Reported measurements

C (Fd-3m, (111) face, diamond, Type II, along [1-10]) was studied experimentally, and its Knoop hardness equals 74 GPa.
As measured, Si is found to have a Knoop hardness of 14 GPa.
Mo2C (β, hexagonal) was studied experimentally, and its Knoop hardness equals 18 GPa.
As measured, Si3N4 (ceramic, 1 kg load, sintered with 6 wt% Y2O3 and 2 wt% Al2O3, 298 K) is found to have a Knoop hardness of 14 GPa.